{"formula": "U (polycrystal, gamma, for Cu, 1060 to 1312 K)", "source": "lab-measured", "diffusion prefactor D0 [cm²/s]": 0.002}
{"formula": "Au (fcc, self-diffusion, for Au)", "source": "lab-measured", "diffusion prefactor D0 [cm²/s]": 0.04}
{"formula": "Ni (interdiffusion, dilute limit, for Cu, 1038 to 1339 K)", "source": "lab-measured", "diffusion prefactor D0 [cm²/s]": 0.4}
{"formula": "Ta (for C, 463 to 2953 K)", "source": "lab-measured", "diffusion prefactor D0 [cm²/s]": 0.0067}
{"formula": "GaAs (for S)", "source": "lab-measured", "diffusion prefactor D0 [cm²/s]": 0.019}
{"formula": "Pr (polycrystal, α, for Ag)", "source": "lab-measured", "diffusion prefactor D0 [cm²/s]": 0.14}
{"formula": "Ag (infinite dilution, for Cd)", "source": "lab-measured", "diffusion prefactor D0 [cm²/s]": 0.44}
{"formula": "Si (intrinsic, substitutional dopant, for Ga)", "source": "lab-measured", "diffusion prefactor D0 [cm²/s]": 0.37}
{"formula": "Fe (Fm-3m, fcc, for Fe)", "source": "lab-measured", "diffusion prefactor D0 [cm²/s]": 0.49}
{"formula": "U (α, for H, 723 to 923 K)", "source": "lab-measured", "diffusion prefactor D0 [cm²/s]": 0.019}
{"formula": "Fe (Fm-3m, γ (fcc), dilute, for N, 1223 to 1623 K)", "source": "lab-measured", "diffusion prefactor D0 [cm²/s]": 0.91}
{"formula": "Fe3Al (Fm-3m, D0_3, approximate composition, for Fe)", "source": "lab-measured", "diffusion prefactor D0 [cm²/s]": 3300}
{"formula": "Mn0.02Zr0.98 (polycrystal, for Zr, 1173 to 1473 K)", "source": "lab-measured", "diffusion prefactor D0 [cm²/s]": 0.00034}
{"formula": "Ta (low hydrogen concentration, for H, 253 to 673 K)", "source": "lab-measured", "diffusion prefactor D0 [cm²/s]": 0.00044}
{"formula": "Al2O3 (α, undoped, lattice diffusion, for O)", "source": "lab-measured", "diffusion prefactor D0 [cm²/s]": 206}
{"formula": "Au (protium, absence of trapping, for H)", "source": "lab-measured", "diffusion prefactor D0 [cm²/s]": 0.00056}
{"formula": "Si (neutral defect component, equilibrium, for As)", "source": "lab-measured", "diffusion prefactor D0 [cm²/s]": 0.066}
{"formula": "Cr2O3 (for Cr, 1173 to 1373 K)", "source": "lab-measured", "diffusion prefactor D0 [cm²/s]": 4.29e-08}
{"formula": "MgO (tracer, doped with 380 ppm Li, pO2 1 torr, for O, 1313 to 1423 K)", "source": "lab-measured", "diffusion prefactor D0 [cm²/s]": 1.4e-11}
{"formula": "Mg (for Mg)", "source": "lab-measured", "diffusion prefactor D0 [cm²/s]": 1}
{"formula": "Na (bcc, self-diffusion, for Na)", "source": "lab-measured", "diffusion prefactor D0 [cm²/s]": 0.24}
{"formula": "Mo (for N, 1473 to 2373 K)", "source": "lab-measured", "diffusion prefactor D0 [cm²/s]": 0.0043}
{"formula": "TaC0.98 (for C, 2650 to 3200 K)", "source": "lab-measured", "diffusion prefactor D0 [cm²/s]": 3.9}
{"formula": "Fe (alpha, for C)", "source": "lab-measured", "diffusion prefactor D0 [cm²/s]": 0.02}
{"formula": "Sn (for Ag, along [100], 400 to 510 K)", "source": "lab-measured", "diffusion prefactor D0 [cm²/s]": 0.18}
{"formula": "Tl (for Tl, in the basal plane, 423 to 548 K)", "source": "lab-measured", "diffusion prefactor D0 [cm²/s]": 0.4}
{"formula": "Fe (γ, for Ni, 1203 to 1323 K)", "source": "lab-measured", "diffusion prefactor D0 [cm²/s]": 0.77}
{"formula": "Al0.493Ni0.507 (polycrystal, for Co, 1323 to 1623 K)", "source": "lab-measured", "diffusion prefactor D0 [cm²/s]": 58}
{"formula": "CsI (Pm-3m, CsCl structure, for I, 683 to 813 K)", "source": "lab-measured", "diffusion prefactor D0 [cm²/s]": 2.1}
{"formula": "LaPO4 (P21/c, monazite, 3He, synthetic, proton-bombarded, 569 um grain, for He)", "source": "lab-measured", "diffusion prefactor D0 [cm²/s]": 18}
{"formula": "Cu (for Pb, 1007 to 1225 K)", "source": "lab-measured", "diffusion prefactor D0 [cm²/s]": 0.86}
{"formula": "Pb0.657Tl0.343 (for Pb, 480 to 596 K)", "source": "lab-measured", "diffusion prefactor D0 [cm²/s]": 0.37}